Reported measurements

Si (1000 K) by measurement -> thermal conductivity 31 W/(m K)
Cu (573 K) by measurement -> thermal conductivity 381 W/(m K)
PbTe (Fm-3m, rocksalt, 105 K) by measurement -> thermal conductivity 6.8 W/(m K)
AlP (300 K) by measurement -> thermal conductivity 92 W/(m K)
Np (orthorhombic, 300 K) by measurement -> thermal conductivity 6.3 W/(m K)
Al2O3 (ceramic, 99.5% Al2O3 ceramic) by measurement -> thermal conductivity 37 W/(m K)
Al6Si2O13 (ceramic, mullite, 373 K) by measurement -> thermal conductivity 5.3 W/(m K)
Al2O3 (ceramic, hcp, 99.9% pure, density 3.79 g/cm3, 293 K) by measurement -> thermal conductivity 30 W/(m K)
Zn (173 K) by measurement -> thermal conductivity 122 W/(m K)
Al2O3 (α (sapphire), in the basal plane) by measurement -> thermal conductivity 33 W/(m K)
Al2O3 (R-3c, ceramic, α (corundum), 99.9% alumina grade, typical value, 293 K) by measurement -> thermal conductivity 40 W/(m K)
Zn0.98Al0.02O (n-type, 1273 K) by measurement -> thermal conductivity 5 W/(m K)
Sn24P19.3I8 (298 K) by measurement -> thermal conductivity 1.6 W/(m K)
SiO2 (quartz, along c, 323 K) by measurement -> thermal conductivity 10.7 W/(m K)
GdVO4 (along a, 121 K) by measurement -> thermal conductivity 25 W/(m K)
SrSO4 (celestine, along b, 298 K) by measurement -> thermal conductivity 1.6 W/(m K)
FeSi2 (Cmce, polycrystal, β, Mn-doped, p-type, 298 K) by measurement -> thermal conductivity 6 W/(m K)
SrFe12O19 (ceramic, 296 K) by measurement -> thermal conductivity 3 W/(m K)
PbSe (Fm-3m, clausthalite, 500 K) by measurement -> thermal conductivity 1 W/(m K)
Gd3Ga5O12 (91 K) by measurement -> thermal conductivity 33 W/(m K)
HfB2 (ceramic, hot-pressed at 2000 C, no additive, 298 K) by measurement -> thermal conductivity 107 W/(m K)
B4C (293 K) by measurement -> thermal conductivity 28.9 W/(m K)
MgAl2O4 (Fd-3m, ceramic, spinel, 298 K) by measurement -> thermal conductivity 18 W/(m K)
SiC (1000 K) by measurement -> thermal conductivity 87 W/(m K)